{"formula": "Ta (3p3/2, for Ta)", "source": "experimental", "core-level binding energy [eV]": 2194}